Reported measurements

composition, source, magnetic order
"Eu (polycrystal, helical or amplitude-modulated spin structure)", experimental, antiferromagnetic
LaFeAsO (spin density wave), experimental, antiferromagnetic
"K2FeBr5(H2O) (Pnma, erythrosiderite type, orthorhombic Pnma)", experimental, antiferromagnetic
"CrAs (F-43m, film, zincblende, ultrathin film, up to 5 unit cells)", experimental, ferromagnetic
"MnGa (P4/mmm, L1_0)", experimental, ferromagnetic
"Ba8Mn2Ge44 (Pm-3n, type-I clathrate)", experimental, ferromagnetic
"CuF2 (P21/c, monoclinic distorted rutile)", experimental, antiferromagnetic
"Fe2O3 (hematite (α), bulk)", experimental, antiferromagnetic
"HoNiGe (Pnma, TiNiSi type)", experimental, antiferromagnetic
CeCuGa3, experimental, antiferromagnetic
"ZrZn2 (Fd-3m, C15 Laves (MgCu2 type))", experimental, ferromagnetic
"Mn3SbN (P4/mmm, polycrystal, tetragonal antiperovskite)", experimental, ferrimagnetic
MnAs0.25Sb0.75, experimental, ferromagnetic
"NpAs (NaCl type, type I below 142 K)", experimental, antiferromagnetic
KFe(Fe(CN)6) (soluble Prussian blue), experimental, ferromagnetic
"PuGa3 (P63/mmc, hexagonal (DO19))", experimental, antiferromagnetic
"Nd0.031Sm0.469Sr0.5MnO3 (perovskite, charge-ordered, zero field)", experimental, antiferromagnetic
TbNi2Si2, experimental, antiferromagnetic
"Fe (monolayer, 1 monolayer epitaxial on W(001))", experimental, antiferromagnetic
SmMn2Si2, experimental, antiferromagnetic
Gd2Fe3Si5 (Gd moments), experimental, antiferromagnetic
"Fe2O3 (α, canted when spins lie in c plane)", experimental, antiferromagnetic
"EuTiO3 (cubic perovskite, G-type)", experimental, antiferromagnetic
YBa2Cu3O6.05, experimental, antiferromagnetic
"AlFeO3 (Pna21, collinear)", experimental, ferrimagnetic
"U0.5Ho0.5Ga2 (P6/mmm, AlB2 type)", experimental, antiferromagnetic
"NdTiO3 (Pnma, perovskite, Ti GxCy, Nd Cy)", experimental, antiferromagnetic
La2CuO4 (two-dimensional G-type), experimental, antiferromagnetic
"CoCl2 (metamagnetic, in weak fields)", experimental, antiferromagnetic
VF3 (rhombohedral), experimental, antiferromagnetic
"NiMnO3 (ilmenite/corundum type, at room temperature)", experimental, ferrimagnetic
"La0.7Ca0.25Sr0.05MnO3 (Pnma, polycrystal, orthorhombic perovskite)", experimental, ferromagnetic